Experiment gives Ti0.905V0.095 (P63/mmc, α, 10 wt% V nominal) a unit cell of a = 2.907 Å, c = 4.701 Å.

Experiment gives B (γ, tP50, 298 K) a unit cell of a = 8.756 Å, c = 5.078 Å.

Experiments find that Cu2HgSiTe4 (tetragonal) has a unit cell of a = 6.092 Å, c = 11.831 Å.

Experiments find that Na0.93WO3 has a unit cell of a = 3.85 Å.

Experiment gives Ca2FeReO6 (double perovskite) a unit cell of a = 5.41 Å, b = 5.53 Å, c = 7.69 Å.

Experiments find that PrMg3 (Fm-3m, BiF3 type) has a unit cell of a = 7.388 Å.

Experiments find that MgSiO3 (clinoenstatite) has a unit cell of a = 9.61 Å, b = 8.82 Å, c = 5.2 Å.

Experiment gives Al2O3 (R-3c, sapphire) a unit cell of a = 4.76 Å, c = 12.99 Å.